Values from experiment

## Bi2Sr2CaCu2O8.15 (orthorhombic)
Measured results
unit cell: a = 5.4 Å, b = 5.41 Å, c = 30.9 Å

## Er2Pb(SiS4)2 (powder)
Measured results
unit cell: a = 8.83 Å

## SiO2 (α-tridymite (hexagonal), high-temperature hexagonal form)
Measured results
unit cell: a = 5 Å, c = 8.26 Å

## Cu3P (hexagonal Cu3As type)
Measured results
unit cell: a = 6.95 Å, c = 7.15 Å

## Sb2NiO4
Measured results
unit cell: a = 8.37 Å, c = 5.92 Å

## NaK5Ba3Al12Si20O64(H2O)20 (merlinoite)
Measured results
unit cell: a = 14.1 Å, b = 14.24 Å, c = 10.08 Å

## Rb3PrF6 (Fm-3m, cubic)
Measured results
unit cell: a = 9.48 Å

## YBaCo2O5.55 (polycrystal, layered perovskite, tetragonal, solid state reaction)
Measured results
unit cell: a = 3.87 Å, c = 7.48 Å

## NdPt3 (Fd-3m, C15, arc-melted alloy of nominal RE:Pt 1:3)
Measured results
unit cell: a = 7.62 Å

## Pb9As13S28 (liveingite, monoclinic)
Measured results
unit cell: a = 8.37 Å

## Rb4Nb11O30 (R-3m, rhombohedral)
Measured results
unit cell: a = 7.53 Å, c = 43.17 Å

## Sm4Rh (Fe3C type)
Measured results
unit cell: a = 7.25 Å, b = 9.68 Å, c = 6.37 Å

## AmN
Measured results
unit cell: a = 5 Å

## (NH4)2FeF5(H2O) (298 K)
Measured results
unit cell: a = 10.49 Å, b = 8.09 Å, c = 8 Å

## Ni3Sn (P63/mmc, LT, Mg3Cd type)
Measured results
unit cell: c = 4.25 Å

## PtTe2 (P-3m1, CdI2 type (C6))
Measured results
unit cell: a = 4.02 Å, c = 5.21 Å

## LiAl5O8 (spinel type, disordered)
Measured results
unit cell: a = 7.92 Å

## NH4MnPO4(H2O) (orthorhombic)
Measured results
unit cell: a = 5.74 Å, b = 4.91 Å, c = 8.82 Å

## BaThO3 (perovskite, cubic perovskite cell)
Measured results
unit cell: a = 4.49 Å

## Mn0.667Ga0.333 (tetragonal δ)
Measured results
unit cell: a = 2.76 Å, c = 3.6 Å

## Rb3BP2 (monoclinic)
Measured results
unit cell: a = 9.53 Å, b = 9.23 Å, c = 9.42 Å

## Bi0.97Y0.03FeO3 (R3c, ceramic, rhombohedral, nominal composition, traces of Bi2Fe4O9)
Measured results
unit cell: a = 5.58 Å, c = 13.85 Å

## Ca2NBr (R-3m)
Measured results
unit cell: a = 3.72 Å, c = 21.56 Å

## HgTe (F-43m, coloradoite)
Measured results
unit cell: a = 6.45 Å

## Bi4Ta2O11 (powder)
Measured results
unit cell: a = 6.62 Å, b = 7.65 Å, c = 9.88 Å

## Pb10(VO4)6Cl2 (apatite)
Measured results
unit cell: c = 7.36 Å

## NbP2 (monoclinic)
Measured results
unit cell: a = 8.88 Å, b = 3.27 Å, c = 7.53 Å

## NaCrO2 (R-3m, α-NaFeO2 type)
Measured results
unit cell: a = 2.97 Å, c = 15.94 Å

## Ag2FeSiS4 (monoclinic)
Measured results
unit cell: a = 6.42 Å, b = 6.62 Å, c = 7.87 Å

## FeO(OH) (lepidocrocite (γ))
Measured results
unit cell: a = 3.88 Å, b = 12.54 Å, c = 3.07 Å

## Bi1.32Y0.68O3 (Fm-3m, powder, δ, defect fluorite, 298 K)
Measured results
unit cell: a = 5.46 Å

## Zn(OH)Cl (approximate value)
Measured results
unit cell: a = 5.86 Å, b = 6.58 Å, c = 11.33 Å